Experiments find that NH4Zn0.88Co0.12(BP2O8) (triclinic) has a unit cell of a = 7.432 Å, b = 7.6 Å, c = 7.84 Å. Experiment gives SrPb2I6(H2O)7 (I41/amd) a unit cell of a = 11.77 Å, c = 17.32 Å.